| compound | Debye temperature [K], experimental |
|---|---|
| ZnS (300 K) | 352 |
| Nb (extrapolated to infinite temperature) | 250 |
| BaO (Fm-3m, rock salt, from very high temperature heat capacity, calorimetric) | 370 |
| TiB2 (calorimetric) | 807 |